Reported measurements

In the laboratory, BaTiO3 (Pm-3m, cubic perovskite) shows a unit cell of a = 4.01 Å.